{"formula": "Ni (purity at least 99.9%, 1000 K)", "source": "measured", "thermal conductivity [W/(cm K)]": 0.718}
{"formula": "GaAs (approximate)", "source": "measured", "thermal conductivity [W/(cm K)]": 0.44}
{"formula": "GaN (hexagonal)", "source": "measured", "thermal conductivity [W/(cm K)]": 2.2}
{"formula": "Pt (high-purity specimen, 1000 K)", "source": "measured", "thermal conductivity [W/(cm K)]": 0.787}